Experimental results

Ni2MnSn (Fm-3m, L2_1 Heusler) | measured | Curie-Weiss temperature 363 K
NdRu4As12 (filled skutterudite, Curie-Weiss fit above 60 K) | measured | Curie-Weiss temperature -38 K
Tb2(SO4)3(H2O)8 (polycrystal, Curie-Weiss fit 83.5-288.7 K) | measured | Curie-Weiss temperature -16 K
FeTe2 (Pnnm, marcasite (C18), fit below about 550 K) | measured | Curie-Weiss temperature -67 K
CeRh2Ge2 | measured | Curie-Weiss temperature -25 K
TbAg2In (Fm-3m, L2_1 (Heusler)) | measured | Curie-Weiss temperature -29 K
MnSO4 (Curie-Weiss fit to paramagnetic susceptibility) | measured | Curie-Weiss temperature -24 K
Co2HfAl (Fm-3m, L2_1) | measured | Curie-Weiss temperature 203 K
Cr2S3 (R-3, β) | measured | Curie-Weiss temperature -636 K
MnF2 | measured | Curie-Weiss temperature -82 K
FeO (rock-salt) | measured | Curie-Weiss temperature -570 K
SmAu2Si2 | measured | Curie-Weiss temperature 2.5 K